Mg3Si4O10(OH)2 (talc) | measured | thermal conductivity 2.1 W/(m K)
Bi2Te3 (p-type, doped, perpendicular to cleavage plane, along c) | measured | thermal conductivity 0.8 W/(m K)